formula	diffusion prefactor D0 (measured) [cm²/s]
NaAlSi3O8 (albite, for K, 773 to 1073 K)	1.1e-05
LiNbO3 (z-cut, y-propagating waveguide, perpendicular to surface, for Ti, along c)	1.5
Tl (P63/mmc, hcp, for Tl, along a)	0.4
Nb (above 0 C, dilute H, for H)	0.0005
Si (for Sb, 1463 to 1678 K)	0.219
PbI2 (for Pb, 388 to 598 K)	5
Fe (γ, 3.0 at% C, for C, 1023 to 1573 K)	0.2
InAs (for Ge)	4e-06
NaCl (vacancy pair contribution only, for Cl)	990
LiAl11O17 (β-Al2O3, for Li, in the basal plane, 473 to 673 K)	0.00145
Ni0.752Cr0.217Ti0.031 (for Cr, 1173 to 1573 K)	0.21
SiO2 (amorphous, film, Ga2O3 vapor, H2 + N2 + H2O, for Ga)	104000
SiC (P63mc, 6H, for Al, 2173 to 2573 K)	8
Fe0.936Si0.064 (for Fe, 1013 to 1373 K)	3.15
Mo (chemical diffusion, for N, 1773 to 2273 K)	0.003
Fe (α, for N)	0.0014
Pt (for Pt, 1598 to 1873 K)	0.33
Zn (for Sn, in the basal plane, 571 to 673 K)	0.13
Fe0.9131Si0.0869 (for Si)	1.87
Nb0.196Ti0.804 (polycrystal, for Nb, 1223 to 1784 K)	0.0118
Ag0.9929Pb0.0071 (polycrystal, for Ag, 973 to 1073 K)	0.89
Ge (for Ge, 808 to 1177 K)	13.6
U0.8Mo0.2 (γ, chemical interdiffusion, for Mo, 1123 to 1323 K)	0.003
KCl (powder, for Pb, 548 to 738 K)	0.0182